Measured properties

composition	static permittivity (experimental)
MgSnO3 (ceramic, at 1 MHz, 293 K)	33
ZnO (constant stress, along c)	11
ZnO (bulk, in the basal plane)	9.3
CdSe (for longitudinal-wave transducer element)	10.2
Si3N4 (amorphous, film, at 1 MHz, deposited at 380 C, contains hydrogen (Si-H 12-16%, N-H 2-7%))	7
Gd2O3 (Ia-3, bixbyite)	11
BaZr0.3Ti0.7O3 (film, perovskite, zero field, low frequency, polycrystalline film on Pt/Ti/SiO2/Si, 298 K)	485
BaSm2Ti5O14 (ceramic, at 2 GHz)	77
AlN (P63mc, wurtzite, unclamped, low frequency, along c)	10.51
TiO2 (P42/mnm, rutile, at 75 cm wavelength (about 400 MHz), in the basal plane)	89
RbI (Fm-3m, NaCl structure, 75 K)	4.63
SiO2 (amorphous, quartz glass, very long waves)	3.5
CuCl (at 0.5 MHz, 293 K)	10
Ba4Nd8.333YbTi18O54 (ceramic, at microwave frequencies)	78.4
TiO2 (amorphous, film, anodic oxide on Ti)	56
Mg2Al4Si5O18 (ceramic, at 1 MHz, weak field, 298 K)	5
K2S6O6 (at 1.8 MHz, 293 K)	7.8
Ba2P2O7 (ceramic, δ, microwave frequency)	7
Sr5Ti4O13 (ceramic, microwave frequency)	100
BeO (beryllia substrate, microwave)	6.6
RbI (Fm-3m, NaCl structure, 200 K)	4.79
KNO3 (orthorhombic, along b, 298 K)	5
Mg2SiO4 (orthorhombic, along b)	7.4
PbSnO3 (ceramic, at 1 MHz, high dielectric loss, 293 K)	12
PbZn0.3033Nb0.6067Ti0.09O3 (rhombohedral perovskite, constant strain (clamped), poled along [001], along [001], 298 K)	295
Ta2O5 (approximate value)	35
AlN (ceramic, commercial sintered substrate)	8.6
TiO2 (P42/mnm, film, rutile, 20 nm ALD film, RuO2 top and bottom electrodes, O2 annealed, 298 K)	135
CdS (P63mc, wurtzite)	8.99
SiC (6H, along c, 300 K)	10.09
Y2BaCu0.5Zn0.5O5 (ceramic, at 10.7 GHz)	14.2
LaAlO3 (rhombohedral perovskite, at 10 kHz, twinned crystal, 90 K)	23